Q: What Poisson's ratio has been measured for Ge (298 K)?
A: 0.208.

Q: What Poisson's ratio has been measured for SiO2 (quartz, isotropic average)?
A: 0.077.

Q: What Poisson's ratio has been measured for Dy (derived from other measured elastic data)?
A: 0.243.

Task: give the experimental result for B4C (ceramic, hot pressed).
Answer: Poisson's ratio 0.14

Task: give the experimental result for Pb (polycrystal, rolled).
Answer: Poisson's ratio 0.44

Task: give the experimental result for Al2O3 (ceramic, 99.7% Al2O3 ceramic).
Answer: Poisson's ratio 0.23

Q: What Poisson's ratio has been measured for TiN (cubic)?
A: 0.27.

Q: What Poisson's ratio has been measured for Mo (1144 K)?
A: 0.321.

Q: What Poisson's ratio has been measured for MgO (isotropic average from single-crystal constants, 300 K)?
A: 0.183.

Task: give the experimental result for Re (polycrystal, 298 K).
Answer: Poisson's ratio 0.26

Q: What Poisson's ratio has been measured for Y (α)?
A: 0.243.

Q: What Poisson's ratio has been measured for CaCO3 (calcite)?
A: 0.26.